{"formula": "KBr (along [110], 293 K)", "source": "lab-measured", "longitudinal speed of sound [km/s]": 3.02}
{"formula": "NaCl0.215Br0.785 (Fm-3m, rock salt, Hill average from single-crystal elastic constants, 300 K)", "source": "lab-measured", "longitudinal speed of sound [km/s]": 3.52}
{"formula": "C (diamond, along [110], 293 K)", "source": "lab-measured", "longitudinal speed of sound [km/s]": 18.3}
{"formula": "K2CuF4 (tetragonal, Hill average of single-crystal constants, 298 K)", "source": "lab-measured", "longitudinal speed of sound [km/s]": 4.42}
{"formula": "NaCl (halite, isotropic polycrystalline average)", "source": "lab-measured", "longitudinal speed of sound [km/s]": 4.55}
{"formula": "BaTiO3 (ceramic, poled, thickness mode, 313 K)", "source": "lab-measured", "longitudinal speed of sound [km/s]": 5}
{"formula": "ZnO (film, hexagonal, Z-cut single-crystal film, constant D (stiffened), along c)", "source": "lab-measured", "longitudinal speed of sound [km/s]": 6.33}
{"formula": "V (cubic, 0 K)", "source": "lab-measured", "longitudinal speed of sound [km/s]": 6.078}